According to lab measurements, Ba4Co2Fe36O60 (U-type hexaferrite) has a Curie temperature of 707 K.

In the laboratory, La4Ba2Cu2O10 (polycrystal, approximate value) shows a Curie temperature of 5 K.